{"formula": "ZnO (P63mc, polycrystal, wurtzite, A1; sample alloyed with under 4 at.% Co; approximate value, 298 K)", "source": "lab-measured", "zone-centre TO phonon [cm⁻¹]": 380}
{"formula": "GaP (table mostly at 300 K)", "source": "lab-measured", "zone-centre TO phonon [cm⁻¹]": 366}
{"formula": "SrS (Fm-3m, NaCl type)", "source": "lab-measured", "zone-centre TO phonon [cm⁻¹]": 194}
{"formula": "Ge", "source": "lab-measured", "zone-centre TO phonon [cm⁻¹]": 302}